Laboratory data

## BaMn2P2 (I4/mmm, ThCr2Si2 type, for Ba-P)
Measured results
bond length: 3.41 Å

## TiO2 (P42/mnm, rutile, four shorter bonds of the octahedron, for Ti-O)
Measured results
bond length: 1.9485 Å

## ZrCl (R-3m, 3R, shortest Zr-Zr distance, approximate, for Zr-Zr)
Measured results
bond length: 3.09 Å

## LiFeSi2O6 (mean Si-O distance in the silicate tetrahedra, for Si-O)
Measured results
bond length: 1.62 Å